Experimental results

By experiment, one obtains for Al2TiO5 (pseudobrookite, linear regression of lattice parameter, relative to 0 C, along a, 293 to 1293 K) a linear thermal expansion coefficient of 10.88 10⁻⁶/K.